Measured properties

- MgP4 (P21/c, CdP4 type, shortest, for Mg-P): bond length (lab-measured) 2.59 Å
- Ni(OH)2 (P-3m1, powder, deuterated, corrected for thermal motion, for O-D): bond length (lab-measured) 0.973 Å
- K5ThF9 (Cmc21, average over coordination shell, for Th-F): bond length (lab-measured) 2.33 Å
- KI (Fm-3m, rock-salt, for K-I, 288 K): bond length (lab-measured) 3.526 Å
- MnSiN2 (Pna21, β-NaFeO2 type, mean of 4, for Si-N): bond length (lab-measured) 1.757 Å
- Bi2Ge3O9 (three short bonds of distorted octahedron, for Bi-O): bond length (lab-measured) 2.14 Å
- MnSn(OH)6 (Pn-3, for Sn-O): bond length (lab-measured) 2.1 Å
- ZnTe (for Zn-Te): bond length (lab-measured) 2.635 Å
- K2BaCo(NO2)6 (Fm-3, for Co-N): bond length (lab-measured) 2.01 Å
- Ho4(Si3O10)(SiO4) (P-1, type B rare-earth disilicate, triclinic, mean in first tetrahedron of Si3O10 chain, for Si-O): bond length (lab-measured) 1.64 Å
- RbCaF3 (Pm-3m, perovskite, for Rb-F): bond length (lab-measured) 3.14 Å
- (I3)(AsF6) (average within the cation, for I-I): bond length (lab-measured) 2.665 Å
- Ba1.14Mo8O16 (Mo1-O3 edge, regular cluster, for Mo-O): bond length (lab-measured) 1.936 Å
- Li5AuO4 (Immm, powder, Li2PdO2 type, for Au-O): bond length (lab-measured) 2.03 Å
- NiBr2 (R-3m, CdCl2 type (C19), for Ni-Br): bond length (lab-measured) 2.58 Å
- Tl2O3 (Mn2O3 type, for Tl-O): bond length (lab-measured) 2.26 Å
- NaAlFAsO4 (C2/c, for As-O): bond length (lab-measured) 1.68 Å
- Cs2S6 (P-1, triclinic, shortest Cs-S separation, for Cs-S): bond length (lab-measured) 3.48 Å
- SbCl5(SeOCl2) (shortest of four inequivalent bonds, for Se-Cl): bond length (lab-measured) 2.09 Å
- KCl (for K-Cl, 298 K): bond length (lab-measured) 3.147 Å
- BaSnO3 (Pm-3m, cubic perovskite, for Sn-O): bond length (lab-measured) 2.055 Å
- IrAs3 (Im-3, skutterudite, shorter side of pnicogen rectangle, for As-As): bond length (lab-measured) 2.456 Å
- H3PO4 (the three longer P-O bonds, for P-O): bond length (lab-measured) 1.57 Å
- U2Ni2InH1.9 (P4/mbm, powder, Mo2FeB2 type, shortest U-U distance, for U-U): bond length (lab-measured) 3.66 Å
- In2Se3 (film, high-temperature wurtzite superstructure (hP30), three shortest of four neighbours, fourth is longer, for In-Se): bond length (lab-measured) 2.43 Å
- Ba6Ti17O40 (C2/c, average around Ti(2) site, for Ti-O): bond length (lab-measured) 2.014 Å
- Gd2SiO5 (X1, monoclinic, shortest, Gd2 site (seven-coordinated), for Gd-O): bond length (lab-measured) 2.295 Å
- LiGaGe (P63mc, hP6-LiGaGe type, for Ga-Ge): bond length (lab-measured) 2.542 Å
- Na3ZrF7 (I4/mmm, α-Na3UF7 type, for Zr-F): bond length (lab-measured) 2.28 Å
- Fe2F5(H2O)2 (Imma, mean, Fe(III)-F, for Fe-F): bond length (lab-measured) 1.94 Å
- Bi3Ti1.5W0.5O9 (Cmc21, powder, Aurivillius, orthorhombic A2_1am, shortest Bi-O, Bi2-O2 in fluorite-type layer, for Bi-O, 298 K): bond length (lab-measured) 2.214 Å
- CuSn (P63/mmc, NiAs type, for Cu-Cu): bond length (lab-measured) 2.54 Å